Values from experiment

compound & method & unit cell \\
\hline
Y2Tb2(Si2O7)S3 (tetragonal) & experiment & a = 11.679 Å, c = 13.637 Å \\
SmOs2 (P63/mmc, C14) & experiment & a = 5.336 Å, c = 8.879 Å \\
Li0.86Cu0.14NbO3 (R3c, powder, LiNbO3 type) & experiment & a = 5.153 Å, c = 13.87 Å \\
WS2 (3R) & experiment & a = 3.162 Å, c = 18.35 Å \\
Sn (I41/amd, β (white tin, A5)) & experiment & a = 5.831 Å, c = 3.182 Å \\
ThSe2 (PbCl2 type, Pmnb setting) & experiment & b = 7.629 Å \\
Co2Si (C37) & experiment & a = 4.919 Å, b = 3.725 Å, c = 7.104 Å \\
NaNi4(CO3)3(OH)3(H2O)3 (P63, kambaldaite) & experiment & a = 10.327 Å, c = 6.087 Å \\